Al2O3 (R-3c, at 589 nm, corundum, yellow sapphire) | measured | birefringence 0.008
KAlSi3O8 (at 589 nm, amazonite) | measured | birefringence 0.008